In the laboratory, (NH4)2BeF4 (paraelectric, orthorhombic Pnam, subcell, without doubling of b and c, 298 K) shows a unit cell of a = 7.63 Å, b = 10.43 Å, c = 5.91 Å.
According to lab measurements, Cu3Sn (ε) has a unit cell of a = 5.49 Å, b = 4.32 Å, c = 4.74 Å.
In the laboratory, Ca3SiO5 (R3m, rhombohedral) shows a unit cell of c = 25 Å.
According to lab measurements, Nb2O5 (M, β-monoclinic) has a unit cell of b = 3.83 Å.
According to lab measurements, Rb2UO4 (I4/mmm, K2MgF4 type) has a unit cell of a = 4.34 Å, c = 13.83 Å.
According to lab measurements, Ba3Al3As5 (rhombohedral, 200 K) has a unit cell of a = 14.97 Å, c = 29.69 Å.
According to lab measurements, CuPrSe2 (monoclinic, P2_1/b setting, c unique) has a unit cell of a = 6.68 Å, b = 7.12 Å, c = 7.45 Å.
In the laboratory, Rb3BAs2 (monoclinic) shows a unit cell of a = 9.77 Å, b = 9.44 Å, c = 9.65 Å.
According to lab measurements, Cu2Se (Fm-3m, α, cubic) has a unit cell of a = 5.75 Å.
According to lab measurements, LaGa0.95Mg0.05O3 (orthorhombic) has a unit cell of a = 5.53 Å, b = 5.49 Å, c = 7.78 Å.
According to lab measurements, ZrMn2 (P63/mmc, C14) has a unit cell of a = 5.03 Å, c = 8.26 Å.
According to lab measurements, Cu2Hg2SF6 (polycrystal, cubic, 107 K) has a unit cell of a = 10.69 Å.
In the laboratory, HoBa2Cu3O6.05 (tetragonal, annealed in vacuum) shows a unit cell of a = 3.86 Å, c = 11.79 Å.
According to lab measurements, Sr2PrSbO6 (tetragonal) has a unit cell of a = 8.39 Å, c = 8.36 Å.
In the laboratory, SnSb (stistaite, trigonal) shows a unit cell of a = 8.65 Å, c = 10.68 Å.
In the laboratory, FeCl2 (R-3m, powder, CdCl2 type) shows a unit cell of a = 3.58 Å, c = 17.55 Å.